Take the band gap of RbGeBr3 to be approximately 2.74 eV.

What is the band gap of SrPt4Ge12? It has none, as it is a metal.